compound & method & unit cell \\
\hline
ZnSO4 (zinkosite (barite type), 298 K) & experiment & a = 8.59 Å, b = 6.74 Å, c = 4.77 Å \\
UCo (Ba) & experiment & a = 6.36 Å \\
Rb2LiTiF6 (R-3m, 12L elpasolite, Cs2NaCrF6 type) & experiment & a = 5.93 Å, c = 29.11 Å \\
Pb5(VO4)3Cl (P63/m, powder, apatite) & experiment & a = 10.32 Å, c = 7.33 Å \\
CaSO4 (anhydrite) & experiment & a = 6.22 Å, b = 6.97 Å, c = 6.96 Å \\
TaC (film, coating on diamond) & experiment & a = 4.46 Å \\
RhO2 (P42/mnm, rutile) & experiment & a = 4.49 Å, c = 3.09 Å \\
ZnFe2O4 (film, spinel, 298 K) & experiment & a = 8.42 Å \\
Ti3O5 (beta, pseudobrookite type) & experiment & a = 3.8 Å, b = 9.85 Å, c = 9.99 Å \\
PbBi4Se0.35Te6.65 (trigonal, quenched from 500 C) & experiment & a = 4.39 Å, c = 23.89 Å \\
Zn(OH)2 (powder, β, orthorhombic) & experiment & c = 24.1 Å \\
Al2O3 (κ, hexagonal) & experiment & a = 9.71 Å, c = 17.86 Å \\
Fe (Fm-3m, γ (fcc), 99.46% iron, 1643 K) & experiment & a = 3.69 Å \\
Ca5Si6O16(OH)2(H2O)4 (tobermorite) & experiment & a = 11.23 Å, b = 7.37 Å, c = 22.56 Å \\
EuO (Fm-3m, NaCl type) & experiment & a = 5.15 Å \\
NdSb (Fm-3m, rock salt) & experiment & a = 6.32 Å \\